Measured properties

formula & method & Curie temperature [°C] \\
\hline
MgFe2O4 (spinel, 0.11 Mg on A sites) & experiment & 440 \\
Sm2(Co0.7Fe0.3)17 & experiment & 840 \\
Fe (99.95% pure) & experiment & 770 \\
SrFe12O19 (P63/mmc, magnetoplumbite) & experiment & 460 \\
Fe0.96Ir0.04 & experiment & 753 \\
Fe0.4Ni0.6 & experiment & 560 \\
Ni0.744Fe0.214Cr0.042 (75.5Ni-20.7Fe-3.8Cr by weight, slowly cooled) & experiment & 455 \\
Mg1.0133Fe1.98V0.0067O4 (Fd-3m, ceramic, spinel, slowly cooled at 10 C/h) & experiment & 350 \\